composition & method & unit cell \\
\hline
TiAu (α, two-phase alloy, 50 at.% Au) & experiment & a = 3.33 Å, c = 6.03 Å \\
CaLi2 (P63/mmc, MgZn2 type (C14)) & experiment & a = 6.261 Å, c = 10.25 Å \\
U3O8 (orthorhombic) & experiment & a = 6.703 Å, b = 11.94 Å, c = 4.14 Å \\
Cr2GeC (P63/mmc) & experiment & a = 2.95 Å, c = 12.08 Å \\
Ag3Al (β', A13) & experiment & a = 6.92 Å \\
Ca1.95Eu0.05Si5N8 (powder, monoclinic, 8 wt% BaF2 added, Ba partly on Ca site) & experiment & a = 14.346 Å, b = 5.61 Å, c = 9.687 Å \\
LiNbO3 (trigonal, distorted ilmenite type) & experiment & a = 5.147 Å, c = 13.856 Å \\
Ba46Al6Cu24O84 (P63mc) & experiment & a = 13.152 Å, c = 17.312 Å \\
Pr (Fm-3m, fcc, 298 K) & experiment & a = 5.15 Å \\
Nb0.958O0.042 (oxygen dissolved in Nb wire) & experiment & a = 3.317 Å \\
YbNi2B2C (I4/mmm, 298 K) & experiment & a = 3.478 Å \\
Pb4Zn2(SiO4)(Si2O7)(SO4) (queitite) & experiment & a = 11.362 Å, b = 5.266 Å, c = 12.655 Å \\